| compound | unit cell, lab-measured |
|---|---|
| Co2C (orthorhombic) | a = 2.885 Å, b = 4.454 Å, c = 4.364 Å |
| CeInAu2 (Fm-3m, Heusler type, cubic cell doubled relative to CsCl cell, 298 K) | a = 7.09 Å |
| SrVO3 (cubic perovskite) | a = 3.842 Å |
| RbHo(SO4)2(H2O) (P21/b setting, unique axis c, gamma 149.90 deg) | a = 10.361 Å, b = 17.775 Å, c = 8.32 Å |
| LiMn2O4 (Fd-3m, spinel) | a = 8.231 Å |
| TbCs(PO3)4 (type VI) | a = 7.032 Å |
| BiTeBr (CdI2 type (C6)) | c = 6.47 Å |
| NiSb2O4 (P42/mbc, schafarzikite type) | a = 8.372 Å, c = 5.908 Å |
| CsCd4Ga5Te12 (hexagonal) | a = 15.47 Å, c = 10.533 Å |
| Ta4SiTe4 (orthorhombic) | a = 10.536 Å |
| MgF2 (P42/mnm, C4 (rutile) type) | a = 4.65 Å, c = 3.07 Å |
| Bi (R-3m, A7 (arsenic type), R-3m) | a = 4.54 Å, c = 11.84 Å |
| Ti (Im-3m, β, bcc, high-temperature phase, above 880 °C) | a = 3.306 Å |
| AmI2 (monoclinic EuI2 type) | a = 7.677 Å, c = 7.925 Å |
| MnFe2O4 (Fd-3m, spinel) | a = 8.474 Å |
| Na12Mg7(SO4)13(H2O)15 (löweite) | a = 18.96 Å, c = 13.47 Å |
| Tb6Mn23 (Fm-3m, Th6Mn23 type) | a = 12.484 Å |
| Cr2As (P4/nmm, C38) | a = 3.618 Å, c = 6.35 Å |
| Pd3As2 (orthorhombic) | a = 6.58 Å, b = 3.25 Å, c = 17.28 Å |
| MgCsPO4 (NH4LiSO4-type framework) | a = 8.935 Å, b = 5.526 Å, c = 9.646 Å |
| FeSb2 (C18) | a = 5.85 Å, b = 6.575 Å |
| W0.12Re0.88 (P63/mmc, A3 (hcp)) | a = 2.76 Å, c = 4.48 Å |
| Mn2.4Zn0.4Sn0.2O4 (I41/amd, hausmannite type, face-centred tetragonal cell, a' = a*sqrt2; quenched from 1100 C) | a = 8.256 Å |
| MgIn (P4/mmm, β'', L10, approximate composition, stable below about 300 C) | a = 3.24 Å, c = 4.38 Å |